Laboratory data

## FeS2 (mean over 0-100 C, 273 to 373 K)
Measured results
heat capacity: 64.2 J/(mol K)

## Al (near room temperature)
Measured results
heat capacity: 24.4 J/(mol K)

## S (298.15 K)
Measured results
heat capacity: 22.56 J/(mol K)

## Si (bulk, 300 K)
Measured results
heat capacity: 19.7 J/(mol K)